Values from experiment

[lab-measured] Rb2TiF6: melting point = 826 °C
[lab-measured] TiO: melting point = 1820 °C
[lab-measured] Pb2CdWO6 (perovskite, approximate): melting point = 860 °C
[lab-measured] AgBr (bromyrite): melting point = 432 °C
[lab-measured] InSb (congruent): melting point = 525 °C
[lab-measured] Bi12GeO20 (I23): melting point = 918 °C
[lab-measured] Sc2O3: melting point = 2435 °C
[lab-measured] Ag7GeSe5I (cubic): melting point = 870 °C
[lab-measured] GaTeCl7: melting point = 158 °C
[lab-measured] BeO (α): melting point = 2570 °C
[lab-measured] W (polycrystal, commercial wire): melting point = 3400 °C
[lab-measured] KSn2F5: melting point = 354 °C